Measured properties

Q: What static permittivity has been measured for Al2O3 (amorphous, film, ALD film from TMA, leakage-free)?
A: 7.

Task: give the experimental result for ZnSe (F-43m, zincblende, 300 K).
Answer: static permittivity 9.3

Q: What static permittivity has been measured for CdS (P63mc, wurtzite, constant strain, along a)?
A: 9.

Task: give the experimental result for LiNbO3 (low frequency, in the basal plane).
Answer: static permittivity 79

Q: What static permittivity has been measured for SiO1.9 (amorphous, film, plasma CVD at 200 C, contains H)?
A: 4.9.

Task: give the experimental result for Al2O3 (ceramic, plasma-sprayed coating, at 10 kHz).
Answer: static permittivity 9.2

Q: What static permittivity has been measured for Pb0.85Ca0.13Sr0.02Ti0.98Fe0.02O3 (ceramic, poled at 6 kV/mm, constant stress, along poling axis, along c)?
A: 150.

Task: give the experimental result for DyW0.5Ti1.5O6 (ceramic, at microwave frequency).
Answer: static permittivity 36

Q: What static permittivity has been measured for Sr2NaNb5O15 (tetragonal tungsten bronze, along c)?
A: 2000.

Q: What static permittivity has been measured for Ba2NaNb5O15 (along Z)?
A: 32.

Task: give the experimental result for SrWO4 (ceramic, microwave frequency).
Answer: static permittivity 8.1

Task: give the experimental result for BaTiO3 (tetragonal, constant strain (clamped), along a, 298 K).
Answer: static permittivity 1970

Q: What static permittivity has been measured for (PbFe0.5Nb0.5O3)0.53(PbFe0.6667W0.3333O3)0.30(PbMg0.3333Nb0.6667O3)0.17(PbTiO3)0.055 (ceramic, perovskite, with 0.2 wt% Mn oxide, 298 K)?
A: 13700.

Q: What static permittivity has been measured for ((K0.5Na0.5)0.95Li0.05Nb0.93Sb0.07O3)0.96(BaZrO3)0.04 (ceramic, perovskite, R-T coexistence, 298 K)?
A: 3160.

Task: give the experimental result for BaCl2(H2O)2 (at 1 kHz, 298 K).
Answer: static permittivity 9

Task: give the experimental result for Y2BaCuO5 (ceramic, at 12 GHz).
Answer: static permittivity 9.4

Q: What static permittivity has been measured for Ca2Al2SiO7 (gehlenite, at 1 MHz, 298 K)?
A: 8.2.

Task: give the experimental result for CdS (P63mc, wurtzite, along c).
Answer: static permittivity 9.5

Task: give the experimental result for SiO2 (amorphous, commercial fiber, 99.95 wt% SiO2).
Answer: static permittivity 3.8

Q: What static permittivity has been measured for Ba2V2O7 (ceramic, microwave frequency)?
A: 7.

Task: give the experimental result for Sr2Nb2O7 (at 1 kHz, along c, 298 K).
Answer: static permittivity 43

Q: What static permittivity has been measured for SiO2 (quartz, at ultrasonic frequency, along c, 298 K)?
A: 4.7.

Task: give the experimental result for Pb0.6Ca0.4Fe0.475Nb0.475Sn0.05O3 (ceramic, microwave frequency).
Answer: static permittivity 139

Task: give the experimental result for Ba3.9La9.4Ti18O54 (ceramic, at microwave frequency, conventionally sintered).
Answer: static permittivity 96